Laboratory data

When CeB6 (cubic) is measured, the microindentation hardness is 3140 kgf/mm². When HfB2 (P6/mmm, C32, hexagonal, 50 g load) is measured, the microindentation hardness is 2900 kgf/mm².